Laboratory data

## Na (conductivity, 194.9 K)
Experimental results
resistivity: 2.86 μΩ cm

## Ti (film, PVD film)
Experimental results
resistivity: 56.85 μΩ cm

## Nb0.57Hf0.43C (Fm-3m, NaCl type)
Experimental results
resistivity: 77.5 μΩ cm

## Mo (electrical conductivity)
Experimental results
resistivity: 5.56 μΩ cm

## Ni0.86Fe0.14 (demagnetized state, 298 K)
Experimental results
resistivity: 15 μΩ cm

## Li (273 K)
Experimental results
resistivity: 8.55 μΩ cm

## PtCo (annealed, partially ordered magnet alloy, approximate)
Experimental results
resistivity: 25 μΩ cm

## VB (293 K)
Experimental results
resistivity: 35 μΩ cm